Laboratory data

## Cu (Hall, 298 K)
Measured results
electron mobility: 31.9 cm²/(V s)

## In2Se3 (α, hexagonal)
Measured results
electron mobility: 125 cm²/(V s)

## GaAs (film, 6e+15 carriers per cm³, n-type, compensated by carbon acceptor, GaCl atomic layer epitaxy, 77 K)
Measured results
electron mobility: 16000 cm²/(V s)

## GaAs (pure, approximate, 298 K)
Measured results
electron mobility: 8500 cm²/(V s)

## Ga2O3 (C2/m, film, 5e+15 carriers per cm³, β, lightly Si-doped, MOCVD-grown, Hall, 298 K)
Measured results
electron mobility: 146 cm²/(V s)

## SnO2 (film, 6e+20 carriers per cm³, F-doped, spray pyrolysis above 400 C)
Measured results
electron mobility: 20 cm²/(V s)

## Ga0.926Ge0.074N0.966 (film, 2.1e+17 carriers per cm³, wurtzite, n-type, polycrystalline, sputtered at 200 C, 120 W, Hall)
Measured results
electron mobility: 17 cm²/(V s)

## Cd0.85Mn0.15Te (film, In-doped MBE film, approximate value and composition, Hall, 200 K)
Measured results
electron mobility: 900 cm²/(V s)

## GaAs (n-type, lower conduction valley, typical value)
Measured results
electron mobility: 8000 cm²/(V s)

## Y0.25Sb1.75Te3 (film, 5e+17 carriers per cm³, n-type, sputtered film, Hall)
Measured results
electron mobility: 9.744 cm²/(V s)

## GaAs (n-type, ND 2.0e14, NA 4.0e13 cm-3, 77 K)
Measured results
electron mobility: 153000 cm²/(V s)

## InSb (4.7e+15 carriers per cm³, n-type, ohmic (low field), 77 K)
Measured results
electron mobility: 180000 cm²/(V s)

## AlP (F-43m, 1e+17 carriers per cm³, zincblende, 77 K)
Measured results
electron mobility: 30 cm²/(V s)

## Zn5In2O8 (layered homologous (ZnO)5In2O3)
Measured results
electron mobility: 20 cm²/(V s)

## InGaZnO4 (amorphous, film, film deposited at room temperature, 298 K)
Measured results
electron mobility: 10 cm²/(V s)

## C (diamond, drift, 300 K)
Measured results
electron mobility: 1800 cm²/(V s)

## SiO2 (amorphous, fused quartz, low-field, drift, 208 K)
Measured results
electron mobility: 30.2 cm²/(V s)

## BaSnO3 (La-doped)
Measured results
electron mobility: 320 cm²/(V s)

## PbS (approximate, 298 K)
Measured results
electron mobility: 600 cm²/(V s)

## ZnO (film, 9e+20 carriers per cm³, Ga-doped (3 wt% Ga), n-type, average over 1 m wide film on glass, Hall)
Measured results
electron mobility: 24 cm²/(V s)

## ZnO (film, 6.6e+20 carriers per cm³, Al-doped, sputtered at 30 W, Hall, 298 K)
Measured results
electron mobility: 17.3 cm²/(V s)

## ZnO (film, Al-doped, RF sputtered)
Measured results
electron mobility: 44.2 cm²/(V s)

## GaAs (film, 4.3e+18 carriers per cm³, n-type, Si-doped, compensated, cycled OMVPE growth, Hall)
Measured results
electron mobility: 922 cm²/(V s)

## InP (film, 1e+14 carriers per cm³, undoped epitaxial layer, 4000 G, Hall, 300 K)
Measured results
electron mobility: 5500 cm²/(V s)